ZnO (P63mc, wurtzite) was studied experimentally, and its unit cell equals a = 3.24 Å, c = 5.18 Å.
As measured, PrBi (Fm-3m, NaCl type) is found to have a unit cell of a = 6.461 Å.
Li2MnBr4 (Fd-3m, powder, modified Zr3S4 type, 623 K) was studied experimentally, and its unit cell equals a = 11.237 Å.
LaAlO3 (rhombohedral perovskite, hexagonal axes) was studied experimentally, and its unit cell equals a = 5.36 Å, c = 13.11 Å.